Values from experiment

PbCO3 (aragonite) | measured | unit cell b = 8.436 Å
NbP2 (NbAs2 type) | measured | unit cell a = 8.872 Å, b = 3.266 Å, c = 7.519 Å
NH3 (cubic, molecular centres on fcc lattice) | measured | unit cell a = 5.15 Å
Ca9Si6O18H2(OH)8(H2O)6 (jennite, triclinic pseudocell, true b is doubled) | measured | unit cell b = 3.64 Å